When Na7.5(OH)1.5(H2O)7.6Al6Si6O24 (P63, cancrinite type) is measured, the unit cell is a = 12.76 Å, c = 5.2 Å.
Researchers measured ZnInTe2 (tetragonal) and found that its unit cell is a = 12.18 Å, c = 6 Å.
When GdScO3 (orthorhombic) is measured, the unit cell is a = 5.45 Å, b = 5.75 Å, c = 7.93 Å.
When Cu13.72Sb4.09S13 (I-43m, tetrahedrite) is measured, the unit cell is a = 10.45 Å.
Researchers measured AuNa2 (I4/mcm, CuAl2 type) and found that its unit cell is a = 7.42 Å, c = 5.52 Å.
When NaClO4 (cubic, H0_5 type, 618 K) is measured, the unit cell is a = 7.17 Å.
When Li (Im-3m, bcc, 293 K) is measured, the unit cell is a = 3.5 Å.
Researchers measured Cr2O3 and found that its unit cell is a = 4.96 Å, c = 13.6 Å.
When Cu2S (high-chalcocite, II, hexagonal, 425 K) is measured, the unit cell is a = 3.96 Å, c = 6.72 Å.
When Ga0.42Al0.58As is measured, the unit cell is a = 5.66 Å.
When K2Hg3Ge2S8 (monoclinic) is measured, the unit cell is a = 9.59 Å, b = 8.36 Å, c = 9.66 Å.
Researchers measured Li2BaEu4O8 (α-Li2Eu5O8 type, c-unique setting, gamma 119.57 deg) and found that its unit cell is a = 13.43 Å, b = 9.72 Å, c = 3.59 Å.
When WS2 (P63/mmc, hexagonal) is measured, the unit cell is a = 3.15 Å, c = 12.35 Å.
Researchers measured U2Ni2SnH2.4 (powder) and found that its unit cell is a = 7.37 Å, c = 3.75 Å.
When YC2 (I4/mmm, tetragonal) is measured, the unit cell is a = 3.66 Å, c = 6.17 Å.
When Th3Bi4 (I-43d, Th3P4 type) is measured, the unit cell is a = 9.56 Å.
Researchers measured Cs2OsCl6 and found that its unit cell is a = 10.21 Å.
When (Cu0.5C0.5)2Ba3Ca3Cu4O13 (P4/mmm) is measured, the unit cell is a = 3.85 Å, c = 21.87 Å.
When Na2Se2 (P63/mmc, Li2O2 type) is measured, the unit cell is a = 4.68 Å, c = 10.53 Å.
When Fe0.5Mn0.5WO4 (wolframite, 298 K) is measured, the unit cell is a = 4.78 Å, b = 5.73 Å, c = 4.98 Å.
Researchers measured K3CrF6 (powder, cubic) and found that its unit cell is a = 8.54 Å.
Researchers measured CaMg(AsO4)F (tilasite) and found that its unit cell is a = 7.58 Å, b = 8.97 Å, c = 6.67 Å.
When Al70.6Ni22.7Co6.7 (decagonal quasicrystal, basic Ni-rich, period along tenfold axis, rounded, along c) is measured, the unit cell is c = 4 Å.
When CoSn (P6/mmm, B35) is measured, the unit cell is a = 5.28 Å, c = 4.26 Å.